Measured properties

Experiments find that CaCO3 (R-3c, calcite, for Ca-O) has a bond length of 2.38 Å.

Experiment gives FeO (wustite, cation-oxygen distance, six-fold site mean, for Fe-O) a bond length of 2.155 Å.

Experiments find that MnSe (Fm-3m, rock-salt, for Mn-Se) has a bond length of 2.73 Å.

Experiments find that NdSr2Mn2O7 (polycrystal, in-plane Mn-O(3), for Mn-O, 298 K) has a bond length of 1.923 Å.

Experiment gives Al2Si2O5(OH)4 (P1, kaolinite, mean over octahedral site Al(1), for Al-O) a bond length of 1.916 Å.

Experiment gives NaCrSi2O6 (C2/c, ureyite, bridging, synthetic, almost pure, for Si-O) a bond length of 1.642 Å.

Experiments find that Fe2SiO4 (Pnma, olivine, second Fe site, two of six bonds, for Fe-O) has a bond length of 2.289 Å.

Experiment gives LaFe4Sb12 (Im-3, filled skutterudite, for La-Sb) a bond length of 3.41 Å.

Experiment gives Nb3Cl5O2 (Pnnm, Nb1-Cl1, for Nb-Cl, 295 K) a bond length of 2.546 Å.

Experiment gives SmTaO4 (C2/c, powder, monoclinic, for Sm-O) a bond length of 2.338 Å.

Experiment gives FeOCl (Pmmn, for Fe-Cl) a bond length of 2.368 Å.

Experiments find that TbO2 (Fm-3m, fluorite, for Tb-O) has a bond length of 2.26 Å.

Experiment gives AgMo6Se8 (rhombohedral, intracluster d2, shorter Mo-Mo bond in Mo6 octahedron, for Mo-Mo) a bond length of 2.701 Å.

Experiment gives TiO2 (P42/mnm, rutile, metal-metal distance along rutile chain, for Ti-Ti) a bond length of 2.96 Å.

Experiment gives NbSb (for Nb-Sb) a bond length of 2.79 Å.

Experiment gives Cu2P2O7 (C2/m, β, thortveitite type, mean over six-coordinated metal site, for Cu-O, 373 K) a bond length of 2.17 Å.